Reported measurements

K2PbNi(NO2)6 by measurement -> unit cell a = 10.55 Å
Ag2S (high-argentite, I, cubic, 873 K) by measurement -> unit cell a = 6.269 Å